## InP (for Fe)
Measured results
defect level above the valence band: 0.785 eV

## Si (double donor (+/++), negative-U, two-hole emission, for vacancy)
Measured results
defect level above the valence band: 0.13 eV

## C (diamond, acceptor ground state, for B)
Measured results
defect level above the valence band: 0.368 eV

## Si (single donor, +/0, for vacancy)
Measured results
defect level above the valence band: 0.03 eV

## Ge (acceptor, for Be)
Measured results
defect level above the valence band: 0.025 eV

## Si0.75Ge0.25 (radiation-induced, p-type B-doped, for interstitial boron-substitutional carbon pair)
Measured results
defect level above the valence band: 0.13 eV

## InP (deep acceptor, ionisation energy, for Fe)
Measured results
defect level above the valence band: 0.8 eV

## Ge (acceptor, first ionization level (E1), for Mn)
Measured results
defect level above the valence band: 0.16 eV

## GaP (A-centre, thermal activation enthalpy, hole emission to valence band, for Cu)
Measured results
defect level above the valence band: 0.547 eV

## GaAs (acceptor, substitutional, for Cu)
Measured results
defect level above the valence band: 0.44 eV

## Si (acceptor, dilute limit, for Cu)
Measured results
defect level above the valence band: 0.49 eV

## SiC (4H, acceptor, Al-implanted layer (1e19 cm-3 Al), fit with microcanonical distribution including excited states, for Al)
Measured results
defect level above the valence band: 0.18 eV